Q: What piezoelectric coefficient d11 has been measured for SiO2 (quartz, longitudinal effect)?
A: 2.3 pC/N.